By experiment, one obtains for Ca9Si6O21(H2O)7 (meta-jennite) a unit cell of a = 10.59 Å, b = 7.278 Å, c = 9.511 Å.
Measurements on Ni2P (P-62m, Fe2P type, annealed at 850 C) yield a unit cell of c = 3.384 Å.
By experiment, one obtains for USi (orthorhombic) a unit cell of a = 5.65 Å, b = 7.65 Å, c = 3.9 Å.
Measurements on SrNaPO4 (high-temperature hexagonal or trigonal form, 1373 K) yield a unit cell of a = 5.45 Å, c = 7.67 Å.
By experiment, one obtains for Sn20Cu4As22Br8 (clathrate-I) a unit cell of a = 11.068 Å.
Measurements on Ge12Sb2Te15 (cubic, 873 K) yield a unit cell of a = 6.083 Å.
Measurements on Cu1.80Fe0.05S ((FCC)1, nominal composition, coexisting with (FCC)2 phase, 423 K) yield a unit cell of a = 5.602 Å.
Measurements on Tb2O3 (monoclinic) yield a unit cell of a = 14.03 Å, b = 3.536 Å, c = 8.717 Å.
Measurements on MnFe2O4 (Fd-3m, spinel) yield a unit cell of a = 8.511 Å.
By experiment, one obtains for As (R-3m, A7) a unit cell of a = 3.77 Å, c = 10.56 Å.
By experiment, one obtains for B (298 K) a unit cell of a = 4.91 Å, c = 12.6 Å.
Measurements on K4Gd2(CO3)3F4 (R32) yield a unit cell of a = 9.027 Å, c = 13.684 Å.
By experiment, one obtains for CaNaCr(OH)6 (R3, 100 K) a unit cell of a = 5.839 Å, c = 14.287 Å.
By experiment, one obtains for MgGa2O4 (spinel) a unit cell of a = 8.28 Å.
By experiment, one obtains for K2NiF6 (cubic) a unit cell of a = 8.11 Å.
Measurements on C70 (polymeric C70, orthorhombic, polymerized at 2 GPa and 300 °C) yield a unit cell of a = 9.99 Å, b = 17.3 Å, c = 17.92 Å.